Values from experiment

compound & method & defect level above the valence band [eV] \\
\hline
GaAs (acceptor, for Cr, 77 to 300 K) & experiment & 0.79 \\
GaAs (acceptor (-/0), substitutional on cation site, for Co) & experiment & 0.16 \\
Si (substitutional, for Zn) & experiment & 0.33 \\
GaAs (acceptor, for Ge, 300 K) & experiment & 0.043 \\
InP (F-43m, acceptor, for C) & experiment & 0.041 \\
Ge (double acceptor, first ionization, for Cd) & experiment & 0.06 \\
Si (positive charge state, electron-irradiated, for divacancy) & experiment & 0.23 \\
GaAs (acceptor, fifth of five levels, for Cu) & experiment & 0.44 \\
C (Fd-3m, diamond, acceptor, acceptor density about 5e16 cm-3, for B, 150 to 1250 K) & experiment & 0.3685 \\
Ge (acceptor, for Zn) & experiment & 0.0333 \\
GaAs (double donor, upper level (0/+), As on Ga site, approximate, for As antisite (EL2)) & experiment & 0.75 \\
Ge (double acceptor, -/2- transition, substitutional, for Zn) & experiment & 0.09 \\
Ga2O3 (C2/m, β, acceptor, Mg-doped high-resistivity crystal, for Mg) & experiment & 1.05 \\
Ge (acceptor, lower of two levels, for vacancy-phosphorus pair) & experiment & 0.31 \\
GaAs (HL1 level, thermal emission activation energy, for Cr) & experiment & 0.886 \\
SiC (film, 4H, boron-related hole trap, for B) & experiment & 0.6 \\
GaAs (Cr-related centre EM1, hole emission activation energy, for Cr) & experiment & 0.8 \\
InP (hole trap activation energy, p-type, 1 MeV electron irradiated, for P Frenkel pair (P vacancy-P interstitial)) & experiment & 0.37 \\
Ge (positive ion state (A+), donor level, for Au) & experiment & 0.05 \\
InSb (F-43m, acceptor, for Fe) & experiment & 0.013 \\
Si (donor, for Pt) & experiment & 0.32 \\
Si (quenched, float zone, for Fe-B pair) & experiment & 0.1 \\
Si (double donor, +/++, interstitial, ionization enthalpy, for Mn) & experiment & 0.24 \\
GaAs (double acceptor, level A, Ga on As site (most likely assignment), apparent thermal activation energy, LPE layer, for Ga antisite) & experiment & 0.4 \\
Si (acceptor ionisation energy, for Ga) & experiment & 0.068 \\
SiC (4H, (0/-) transition, at thermally oxidized (0001)/SiO2 interface, approximate, for carbon dangling bond) & experiment & 1.2 \\
Si (deep acceptor, gamma-irradiated float-zone Si, for phosphorus-two vacancy complex) & experiment & 0.35 \\
GaN (Mn on Ga site, crystal-field-split d level, for Mn) & experiment & 1.8 \\
Si (hole trap, quenched, for Ag) & experiment & 0.38 \\
Si (donor, p-type, for complex of substitutional Cu with three interstitial Cu) & experiment & 0.1 \\
Si (donor, pair axis <111>, for Fe-In pair) & experiment & 0.27 \\
BN (hexagonal, deep acceptor, (0/-), HVPE-grown quasi-bulk; identity assigned by match with calculation, for boron vacancy-hydrogen complex) & experiment & 1.66 \\